Nd0.5Sr0.5MnO3 (charge-orders at 158 K on further cooling) | measured | Curie temperature 255 K
Ni3B7O13I (boracite, approximate, coupled ferroelectric-ferromagnetic-ferroelastic transition) | measured | Curie temperature 62 K